{"formula": "ZnO (at 24 GHz)", "source": "experimental", "static permittivity": 8.5}
{"formula": "BeO (ceramic, 99.5% BeO substrate ceramic, at 1 MHz)", "source": "experimental", "static permittivity": 7.1}
{"formula": "S (at 100-1000 Hz, along c, 298 K)", "source": "experimental", "static permittivity": 4.44}
{"formula": "Si3N4 (amorphous, 293 K)", "source": "experimental", "static permittivity": 7.4}
{"formula": "BaTiO3 (ceramic, poled, constant stress, along poling axis, 298 K)", "source": "experimental", "static permittivity": 1700}
{"formula": "Bi6Zn2Nb4O21 (ceramic, orthorhombic, 96.6% dense, radio to microwave frequency)", "source": "experimental", "static permittivity": 80}
{"formula": "Bi0.465Na0.465Ba0.07Ti0.99615Zr0.00385O3 (ceramic)", "source": "experimental", "static permittivity": 1052}
{"formula": "Pb(Zr0.52Ti0.48)O3 (film, polycrystalline, RF sputtered, target composition, 298 K)", "source": "experimental", "static permittivity": 751}
{"formula": "K0.5Na0.5NbO3 (ceramic, orthorhombic, hot pressed)", "source": "experimental", "static permittivity": 490}
{"formula": "SiO2 (amorphous, fused quartz, at 60 Hz, approximate)", "source": "experimental", "static permittivity": 3.8}
{"formula": "Pb(Zr0.6Ti0.4)O3 (film, perovskite, 0.1-100 kHz, 0.45 um fine-grained sol-gel film on platinised Si, 298 K)", "source": "experimental", "static permittivity": 160}
{"formula": "Pb0.96Sr0.04(Zr0.53Ti0.47)0.9Mn0.1O3 (ceramic)", "source": "experimental", "static permittivity": 974}
{"formula": "Pb1.2Ca1.8MgNb2O9 (ceramic, at microwave frequency)", "source": "experimental", "static permittivity": 66}
{"formula": "ZnWO4 (ceramic, at microwave frequency)", "source": "experimental", "static permittivity": 13.5}
{"formula": "NaNO2 (at 1 kHz, 298 K)", "source": "experimental", "static permittivity": 8}
{"formula": "SiO2 (amorphous, approximate value)", "source": "experimental", "static permittivity": 4.1}
{"formula": "NaAlSi2O6(H2O) (analcime, above 1 MHz)", "source": "experimental", "static permittivity": 5.88}
{"formula": "MgO (at 10 GHz, 77 K)", "source": "experimental", "static permittivity": 10}
{"formula": "Al2O3 (α, lightly Cr-doped (ruby), below 1 GHz, in the basal plane, 293 K)", "source": "experimental", "static permittivity": 9.35}
{"formula": "I2 (at 50 kHz-10 MHz, along c, 298 K)", "source": "experimental", "static permittivity": 40}
{"formula": "C (diamond II)", "source": "experimental", "static permittivity": 5.5}
{"formula": "BaTiO3 (tetragonal perovskite, unclamped, along c)", "source": "experimental", "static permittivity": 170}
{"formula": "TiO2 (P42/mnm, ceramic, rutile, 99.5% TiO2)", "source": "experimental", "static permittivity": 85}
{"formula": "Al2O3 (ceramic, microwave frequency)", "source": "experimental", "static permittivity": 10.15}